Task: give the experimental result for Zr4Si.
Answer: melting point 1631 °C

Task: give the experimental result for YFeO3 (congruent, approximate value).
Answer: melting point 1700 °C

Q: What melting point has been measured for Tc?
A: 2150 °C.

Q: What melting point has been measured for NH4TaCl6 (I)?
A: 304 °C.